According to lab measurements, ThS2 has a melting point of 1920 °C.
In the laboratory, Ce2C3 shows a melting point of 1500 °C.
According to lab measurements, NaNO3 (R-3c) has a melting point of 312 °C.
According to lab measurements, Li2O (Fm-3m, antifluorite) has a melting point of 1440 °C.
In the laboratory, AlAs shows a melting point of 1700 °C.
In the laboratory, TiC (Fm-3m, NaCl type) shows a melting point of 3150 °C.
According to lab measurements, Na2SiO3 (congruent) has a melting point of 1090 °C.
According to lab measurements, LaFeO3 (CaTiO3 type) has a melting point of 1890 °C.